Q: What electronic permittivity has been measured for CdGa2S4 (along c, 300 K)?
A: 6.2.

Q: What electronic permittivity has been measured for KCoF3 (Pm-3m, cubic perovskite)?
A: 2.25.

Task: give the experimental result for BiTeI (in the basal plane).
Answer: electronic permittivity 19

Q: What electronic permittivity has been measured for RbI (Fm-3m, rock salt)?
A: 2.61.

Q: What electronic permittivity has been measured for LiF (Fm-3m, rock salt)?
A: 1.92.

Q: What electronic permittivity has been measured for LiCl (Fm-3m, NaCl type)?
A: 2.78.

Task: give the experimental result for AgBr (Fm-3m, NaCl type).
Answer: electronic permittivity 4.62

Task: give the experimental result for SrCl2 (Fm-3m, fluorite, low temperature).
Answer: electronic permittivity 2.72

Task: give the experimental result for PbS (Fm-3m, NaCl type, 77 K).
Answer: electronic permittivity 18.4

Q: What electronic permittivity has been measured for TiO2 (P42/mnm, rutile, along c, 298 K)?
A: 8.42.

Task: give the experimental result for ZnSnP2 (sphalerite).
Answer: electronic permittivity 8.3

Task: give the experimental result for LiF (table mostly at 300 K).
Answer: electronic permittivity 1.9

Q: What electronic permittivity has been measured for GdP (Fm-3m, rocksalt, free-carrier contribution subtracted, 300 K)?
A: 11.2.

Task: give the experimental result for GaSe (in the basal plane).
Answer: electronic permittivity 7.44

Q: What electronic permittivity has been measured for CdS (along c, 300 K)?
A: 5.4.

Q: What electronic permittivity has been measured for NiO (Fm-3m, cubic)?
A: 4.75.

Q: What electronic permittivity has been measured for V2O5 (along a)?
A: 4.28.

Q: What electronic permittivity has been measured for GaAs (from static permittivity and phonon energies via Lyddane-Sachs-Teller relation, 300 K)?
A: 10.88.

Task: give the experimental result for NaI (Fm-3m, NaCl type).
Answer: electronic permittivity 2.93

Q: What electronic permittivity has been measured for SiO2 (quartz, extrapolated from visible refractive index, along c)?
A: 2.377.

Task: give the experimental result for Al0.15Ga0.85N (film, strained on GaN, in the basal plane).
Answer: electronic permittivity 4.98

Task: give the experimental result for GaN.
Answer: electronic permittivity 5.2

Q: What electronic permittivity has been measured for CuGaSe2 (from refractive index squared, 298 K)?
A: 7.3.

Task: give the experimental result for KCl.
Answer: electronic permittivity 2.15